composition	elastic constant C44 (experimental) [GPa]
Fe3O4 (Fd-3m, magnetite, spinel, 298 K)	96
Cu0.55Zn0.45 (β)	74
Mg (P63/mmc, hcp, 80 K)	18
AgBr (bromyrite, 473 K)	6.5
V2O3 (298 K)	86
HoNi2B2C (77 K)	60
Ti0.706V0.294 (β (bcc))	40
Au (cubic)	42
Fe3Si (Fm-3m, DO3)	136
Sb (trigonal, 298 K)	40
LiCl (295 K)	25
CaF2	36
LiCl (Fm-3m, rock-salt, 298 K)	25
UCd11	32
TlBr (cubic, 298 K)	7.6
Ca3Al2Si3O12 (grossular garnet, 1350 K)	91